Laboratory data

- W (for W, 2900 to 3600 K): activation energy of diffusion (lab-measured) 640 kJ/mol
- Ho2O3 (for O, 1323 to 1547 K): activation energy of diffusion (lab-measured) 169.69 kJ/mol
- Au (for Co, 1030 to 1335 K): activation energy of diffusion (lab-measured) 185 kJ/mol
- Ag (for Cu): activation energy of diffusion (lab-measured) 183.8 kJ/mol
- Ge (for P): activation energy of diffusion (lab-measured) 247 kJ/mol
- CaMgSi2O6 (diopside, 18O tracer, natural crystal, NNO buffer, for O, along c, 1377 to 1524 K): activation energy of diffusion (lab-measured) 457 kJ/mol
- SiO2 (amorphous, molecular water in fused silica, for H2O): activation energy of diffusion (lab-measured) 70 kJ/mol
- Ag (for Ag): activation energy of diffusion (lab-measured) 184.6 kJ/mol
- Fe (Fm-3m, polycrystal, γ, for Hf, 1371 to 1626 K): activation energy of diffusion (lab-measured) 407.4 kJ/mol
- Fe0.99Sn0.01 (α, chemical interdiffusion, for Sn, 1073 to 1373 K): activation energy of diffusion (lab-measured) 228 kJ/mol
- Pr (polycrystal, β, for Zn, 1095 to 1194 K): activation energy of diffusion (lab-measured) 113 kJ/mol
- Zn (P63/mmc, hcp, for Zn): activation energy of diffusion (lab-measured) 91.3 kJ/mol